Reported measurements

When Ag (Fm-3m, fcc, 293 K) is measured, the heat capacity is 25 J/(mol K).